Experimental results

[measured] In2FeS4 (Fd-3m, spinel, for In-S): bond length = 2.57 Å
[measured] CuZn2(AsO4)2 (stranskiite, shorter of two Cu-O distances, for Cu-O): bond length = 1.89 Å
[measured] CuFe2(SO4)4(H2O)6 (P21/c, ransomite, shortest Fe-O in octahedron, for Fe-O): bond length = 1.948 Å
[measured] CsBi4Te6 (average Bi-Te distance, for Bi-Te): bond length = 3.18 Å
[measured] LiCu2Sn (P63/mmc, powder, ReB3-type superstructure, for Cu-Cu): bond length = 2.55 Å
[measured] HgSb4S8 (livingstonite, shortest bond at Sb(IV) site, for Sb-S): bond length = 2.54 Å
[measured] CdSe0.35Te0.65 (F-43m, zincblende, average, from lattice constant, for Cd-Se/Te): bond length = 2.74 Å
[measured] P (black phosphorus, in-plane bond, for P-P): bond length = 2.224 Å